Li0.4845Nb0.5155Ti0.1O1.731 (Ti-doped congruent LiNbO3) by measurement -> ferroelectric Curie temperature 1034 °C
Ba0.94Ca0.06Ti0.93Hf0.07O3 (ceramic, R-O phase boundary) by measurement -> ferroelectric Curie temperature 98 °C
Ba0.917Ca0.083TiO3 (ceramic) by measurement -> ferroelectric Curie temperature 115 °C
BiFeO3 by measurement -> ferroelectric Curie temperature 840 °C
(NH4)2Cd2(SO4)3 by measurement -> ferroelectric Curie temperature -184 °C
Te(OH)6(NH4H2PO4)2(NH4)2HPO4 by measurement -> ferroelectric Curie temperature 48 °C
Sr0.67Ba0.33Nb2O6 (tetragonal tungsten bronze) by measurement -> ferroelectric Curie temperature 60 °C
Bi3TiNbO9 (Cmc21, ceramic, two-layer Aurivillius) by measurement -> ferroelectric Curie temperature 921 °C